Laboratory data

- NaF: exciton binding energy (experimental) 0.8 eV
- CuAl0.8Ga0.2Se2 (A exciton, 10 K): exciton binding energy (experimental) 0.024 eV
- NaBr (n=1, spin-orbit split-off (j=2) series, hydrogenic fit, 85 K): exciton binding energy (experimental) 0.542 eV
- NaCl (tightly bound (Frenkel) exciton): exciton binding energy (experimental) 0.9 eV
- ZnO (P63mc, wurtzite, C exciton, melt-grown): exciton binding energy (experimental) 0.0561 eV
- NaCl (n=1, hydrogenic series fit, 10 K): exciton binding energy (experimental) 0.81 eV
- CdSe (P63mc, wurtzite, B exciton): exciton binding energy (experimental) 0.0167 eV
- CdS (P63mc, wurtzite, A exciton, from n=1 to n=2 separation, hydrogenic, 4.2 K): exciton binding energy (experimental) 0.028 eV